Reported measurements

compound & method & linear thermal expansion coefficient [10⁻⁶/K] \\
\hline
Mg (99.97% pure, extruded, rolled or forged, 293 to 473 K) & experiment & 27 \\
Sn (in the basal plane, 293 K) & experiment & 15 \\